composition	density (measured) [g/cm³]
PbBi2S4 (polycrystal, galenobismutite)	7.136
Na4AlBeSi4O12Cl (tugtupite, specific gravity, translucent faceted specimens)	2.38